- LaSr2Mn2O7 (ferromagnetic layers stacked antiferromagnetically along c): magnetic order (measured) antiferromagnetic
- DyRu2Ge2: magnetic order (measured) antiferromagnetic
- MnAu2 (tetragonal, helical spiral, moments in basal plane): magnetic order (measured) antiferromagnetic
- NdRu2Si2 (I4/mmm, ThCr2Si2 type, low temperature; sine-modulated above 10 K): magnetic order (measured) ferromagnetic
- NH4MnF3 (powder, G-type, 4.2 K): magnetic order (measured) antiferromagnetic
- FeCo (ordered structure): magnetic order (measured) ferromagnetic
- PbCrBO4 (sillimanite type, antiferromagnetic within chains, ferromagnetic between chains): magnetic order (measured) antiferromagnetic
- Pr0.67Sr0.33CoO3: magnetic order (measured) ferromagnetic
- LaFeO3 (powder, 4.2 K): magnetic order (measured) antiferromagnetic
- V2O3 (Mott insulator ground state): magnetic order (measured) antiferromagnetic
- SmAg2In (Fm-3m, L2_1 (Heusler)): magnetic order (measured) antiferromagnetic
- V0.9Se (P63/mmc, NiAs type): magnetic order (measured) antiferromagnetic
- MnB2 (P6/mmm): magnetic order (measured) antiferromagnetic
- Sm (nine-layer ABCBCACAB stacking): magnetic order (measured) antiferromagnetic
- Fe0.49Rh0.51 (quenched; becomes ferromagnetic at 313 K): magnetic order (measured) antiferromagnetic
- La2NiO4.05 (Cmce, orthorhombic Cmca): magnetic order (measured) antiferromagnetic
- Au4V (ordered): magnetic order (measured) ferromagnetic
- CrN (fourth kind ordering): magnetic order (measured) antiferromagnetic
- VCo2O4 (spinel): magnetic order (measured) ferrimagnetic
- CrTe2 (P-3m1, film, 1T, 7 monolayers thick, MBE-grown): magnetic order (measured) ferromagnetic
- DyFeO3 (Pnma, orthorhombic Pbnm, Dy and Fe sublattices both antiferromagnetic, below Dy ordering temperature): magnetic order (measured) antiferromagnetic
- NH4NiCl3: magnetic order (measured) antiferromagnetic
- Bi0.7La0.1Sr0.2Fe0.7Zn0.05Ti0.25O3 (powder, perovskite, canted, weak ferromagnetism, doped with 0.2 wt% MnO2, 298 K): magnetic order (measured) antiferromagnetic
- Fe0.9Zn0.1V2O4 (polycrystal, spinel): magnetic order (measured) ferrimagnetic